| compound | heat capacity [J/(mol K)], experimental |
|---|---|
| H3PO4 (P21/c, 298 K) | 106 |
| Hf (mean over the range, 273 to 373 K) | 26 |
| SrI2 (298 K) | 82 |
| As (291 K) | 24 |
| CaCl2(H2O)6 (solid) | 328 |
| MgF2 (polycrystal, 300 K) | 64 |
| ThO2 (ceramic, 323 K) | 64 |
| SiO2 (quartz, 300 K) | 45 |
| PbSO4 (anglesite, 298 K) | 104 |
| TlBr (298 K) | 50 |
| Na2S (298 K) | 79 |
| ZrO2 (unstabilized, 298 K) | 56 |
| NH4HSO4 (298.15 K) | 136 |
| As2O3 (octahedral, 296.6 K) | 95 |
| NaI (323 K) | 54 |
| Na (293 K) | 30 |
| Al2SiO5 (kyanite, 273 K) | 114 |
| Be (273 to 373 K) | 17 |
| Bi2O3 (298 K) | 114 |
| PbO (298 K) | 46 |
| Si (amorphous, 300 K) | 22 |
| Ru (293 K) | 24 |
| Si (film, polycrystalline silicon) | 20 |
| La2Te3 (298 K) | 132 |